Measured properties

[measured] LiTaO3 (trigonal 3m): piezoelectric coefficient e22 = 1.6 C/m²
[measured] LiTaO3 (trigonal): piezoelectric coefficient e22 = 1.67 C/m²